{"formula": "Rb2FeF4 (for Fe, 4.2 K)", "source": "measured", "hyperfine field [T]": 36.4}
{"formula": "Fe2O3 (hematite, natural hematite in red chert, approximate, for Fe, 298 K)", "source": "measured", "hyperfine field [T]": 50.7}
{"formula": "Gd3Fe5O12 (Ia-3d, polycrystal, garnet, tetrahedral d site, for Fe, 298 K)", "source": "measured", "hyperfine field [T]": 40.2}
{"formula": "Fe2O3 (R-3c, polycrystal, hematite, at dilute 181Ta impurity on Fe site, for Ta, 279 K)", "source": "measured", "hyperfine field [T]": 10.7}
{"formula": "Fe0.5Co0.5 (polycrystal, α, bcc, average field, α phase of two-phase alloy, about 0.4 at% Nb dissolved, nominal Co fraction, for Fe, 300 K)", "source": "measured", "hyperfine field [T]": 35.5}
{"formula": "BiFeO3 (rhombohedrally distorted perovskite, octahedral site 1 of two-sextet fit, for Fe, 298 K)", "source": "measured", "hyperfine field [T]": 50.1}
{"formula": "Fe (bcc, dilute implanted 119Sn impurity, substitutional site, no trapped vacancies, for Sn)", "source": "measured", "hyperfine field [T]": 8.6}
{"formula": "Fe2O3 (R-3c, hematite, antiferromagnetic state, highly crystalline, for Fe, 80 K)", "source": "measured", "hyperfine field [T]": 54.1}
{"formula": "Fe2B (polycrystal, phase in multiphase ribbon annealed at 500 C, for Fe, 298 K)", "source": "measured", "hyperfine field [T]": 22.1}
{"formula": "FeOOH (lepidocrocite, literature value, compared with 4.2 K data, for Fe)", "source": "measured", "hyperfine field [T]": 45.6}
{"formula": "CuFeS2 (chalcopyrite, first of two fitted Fe sites, natural sample, for Fe, 298 K)", "source": "measured", "hyperfine field [T]": 36.7}
{"formula": "Tb3Fe5O12 (garnet, octahedral a site, for Fe, 295 K)", "source": "measured", "hyperfine field [T]": 49.4}
{"formula": "Fe0.81Ga0.19 (D0_3, mean field, D0_3 D-site (8 Fe nearest neighbours), for Fe, 298 K)", "source": "measured", "hyperfine field [T]": 31.6}
{"formula": "Fe3Si (DO3, high-field Fe site, for Fe, 298 K)", "source": "measured", "hyperfine field [T]": 30.5}
{"formula": "Fe7S8 (monoclinic pyrrhotite, sextet 3 of 4, for Fe, 80 K)", "source": "measured", "hyperfine field [T]": 31.1}
{"formula": "BaCr3Fe9O19 (P63/mmc, magnetoplumbite, 2b site, for Fe, 298 K)", "source": "measured", "hyperfine field [T]": 39.2}